Researchers measured KNO3 (β) and found that its melting point is 611 K.